Laboratory data

- KH2PO4 (r63, unclamped (low frequency)): Pockels coefficient (lab-measured) -10.5 pm/V
- CdS (at 1150 nm, r33, 298 K): Pockels coefficient (lab-measured) 3.2 pm/V
- ZnSe (at 550 nm, r41, low frequency): Pockels coefficient (lab-measured) 2 pm/V
- BaTiO3 (ferroelectric perovskite, 4mm, r51 = r42, clamped): Pockels coefficient (lab-measured) 820 pm/V
- SiO2 (at 630 nm, quartz, r11): Pockels coefficient (lab-measured) 0.174 pm/V
- NaClO3 (at 633 nm, r41 (r123), unclamped, about 10 kHz): Pockels coefficient (lab-measured) 0.4 pm/V
- NaNH4SO4(H2O)2 (at 632.8 nm, lecontite, phase I, r63, 296 K): Pockels coefficient (lab-measured) 1.3 pm/V
- NH4H2PO4 (component not stated; the one relevant to Pockels cells): Pockels coefficient (lab-measured) 8.5 pm/V
- LiNbO3 (r33, clamped): Pockels coefficient (lab-measured) 28 pm/V
- ZnS (cubic): Pockels coefficient (lab-measured) 2 pm/V
- Ba0.25Sr0.75Nb2O6 (at 633 nm, r51, low frequency, unclamped): Pockels coefficient (lab-measured) 42 pm/V
- LiNbO3 (r13): Pockels coefficient (lab-measured) 10 pm/V